Laboratory data

GaAs (semi-insulating, average of two reflectance measurements, 298 K) | experimental | zone-centre TO phonon 268.7 cm⁻¹
CdS0.54Se0.46 (E1, upper of two modes, in the basal plane) | experimental | zone-centre TO phonon 252.5 cm⁻¹
Al0.54Ga0.46As (AlAs-like mode) | experimental | zone-centre TO phonon 361.5 cm⁻¹
LiF (Fm-3m, NaCl structure, 298 K) | experimental | zone-centre TO phonon 320 cm⁻¹
GaP (300 K) | experimental | zone-centre TO phonon 367 cm⁻¹
CdTe (F-43m, zincblende, approximate, fundamental infrared lattice vibration) | experimental | zone-centre TO phonon 141 cm⁻¹
KBr (Fm-3m, rock-salt, from assignment of second-order Raman spectra) | experimental | zone-centre TO phonon 113 cm⁻¹
Ge (film, polycrystalline evaporated film) | experimental | zone-centre TO phonon 300 cm⁻¹